[experimental] Cu (for T, 720 to 1200 K): diffusion prefactor D0 = 0.00612 cm²/s
[experimental] Fe (Fm-3m, γ (fcc), for C): diffusion prefactor D0 = 0.23 cm²/s
[experimental] Nb0.78U0.22 (γ, chemical interdiffusion, for Nb, 1673 to 1873 K): diffusion prefactor D0 = 0.091 cm²/s
[experimental] Pd (low hydrogen concentration, for D): diffusion prefactor D0 = 0.0027 cm²/s
[experimental] U0.9Mo0.1 (γ, chemical interdiffusion, for Mo, 1123 to 1323 K): diffusion prefactor D0 = 28 cm²/s
[experimental] KI (for I, 703 to 963 K): diffusion prefactor D0 = 0.0012 cm²/s
[experimental] Ni0.9037Ti0.0963 (polycrystal, for Ni, 1202 to 1501 K): diffusion prefactor D0 = 6.6 cm²/s
[experimental] Au (dilute, for Fe): diffusion prefactor D0 = 0.19 cm²/s
[experimental] InSb (for S): diffusion prefactor D0 = 0.09 cm²/s
[experimental] Si (for B): diffusion prefactor D0 = 0.15 cm²/s
[experimental] Pu0.4Zr0.6 (intrinsic diffusion in alloy, for Pu): diffusion prefactor D0 = 0.001 cm²/s
[experimental] Mg2SiO4 (MgSiO3 buffered, all directions together, for Si, 1523 to 1793 K): diffusion prefactor D0 = 7.58e-05 cm²/s
[experimental] Fe (γ, for C, 1173 to 1323 K): diffusion prefactor D0 = 0.051 cm²/s
[experimental] Ag2SO4 (α, for Ag, 703 to 873 K): diffusion prefactor D0 = 2.5 cm²/s
[experimental] Si (interstitial, for K): diffusion prefactor D0 = 0.001 cm²/s
[experimental] CdTe (in vacuum, for In, 723 to 1273 K): diffusion prefactor D0 = 0.08 cm²/s